compound, source, band gap [eV]
"Si (amorphous, film, solar-cell material, probably hydrogenated)", lab-measured, 1.7
"ZnTe (bulk, experimental)", lab-measured, 2.1
B6Si (approximate), lab-measured, 0.5
"ZnTe (zincblende, direct, T up to about 10 K, 10 K)", lab-measured, 2.39
AgI (direct), lab-measured, 2.8
"WSe2 (monolayer, 2H, monolayer on epitaxial graphene, quasiparticle gap, scanning tunnelling spectroscopy, 298 K)", lab-measured, 1.87
"B (extrapolated to 0 K, optical and electrical, 0 K)", lab-measured, 1.35
Rb1.9Sn4.8Bi10.3Se21, lab-measured, 0.5
"InP (direct, 300 K)", lab-measured, 1.34
"ZnSnP2 (disordered, direct, cation-disordered, photocurrent spectroscopy, 298 K)", lab-measured, 1.33
ZnO (zincite), lab-measured, 3.2
"ZnO (direct, at unspecified low temperature)", lab-measured, 3.44
AgI (298 K), lab-measured, 2.8
"WS2 (monolayer, 2H, direct, at K point)", lab-measured, 2.41
InP (300 K), lab-measured, 1.35
Y3Al5O12, lab-measured, 6.5